Laboratory data

Experiments find that Ti (sublimation energy) has a cohesive energy of 4.7 eV per atom.

Experiment gives Rh (standard enthalpy of sublimation) a cohesive energy of 5.754 eV per atom.